Values from experiment

Task: give the experimental result for Ca5(PO4)3Cl (chlorapatite, monoclinic, unique axis c, gamma 120 deg, b = 2a).
Answer: unit cell a = 9.628 Å, c = 6.764 Å

Q: What unit cell has been measured for Ni20Hf3B6 (Fm-3m, Cr23C6 type (tau))?
A: a = 10.649 Å.

Task: give the experimental result for Mn5O8(OH)2 (double-layer, similar to C6, c is the layer spacing).
Answer: unit cell c = 7.45 Å

Q: What unit cell has been measured for HgBr2 (HgBr2 type)?
A: a = 4.62 Å, b = 6.8 Å, c = 12.44 Å.